Experiment gives EuOOH (monoclinic) a unit cell of a = 6.109 Å, b = 3.748 Å, c = 4.347 Å. Experiments find that NdV2Al20 (Fd-3m, CeCr2Al20 type) has a unit cell of a = 14.55 Å. Experiment gives Mn1.5Fe1.5O4 (Fd-3m, spinel) a unit cell of a = 8.523 Å. Experiment gives Cs2PtBr6 (Fm-3m, K2PtCl6 type) a unit cell of a = 10.67 Å. Experiment gives BiNCa3 (Pm-3m, cubic Pm3m anti-perovskite, 305 K) a unit cell of a = 4.888 Å. Experiments find that Li2Mg(NH)2 (β, primitive cubic, high-temperature phase, above 350 C) has a unit cell of a = 5.027 Å. Experiments find that AlOCl (powder, AlOCl type, orthorhombic) has a unit cell of a = 5.5 Å, b = 8.23 Å, c = 4.92 Å. Experiments find that LiBiS2 (LiFeO2 type) has a unit cell of a = 5.603 Å. Experiments find that AlNi2Si (P213, B20) has a unit cell of a = 4.55 Å. Experiment gives Na3MgCO3PO4 (bradleyite) a unit cell of a = 8.85 Å, b = 6.63 Å, c = 5.16 Å. Experiment gives HgI2 (P42/nmc, red, tetragonal (C13)) a unit cell of a = 4.361 Å. Experiments find that P4S5 (β) has a unit cell of a = 6.389 Å, b = 10.966 Å, c = 6.613 Å.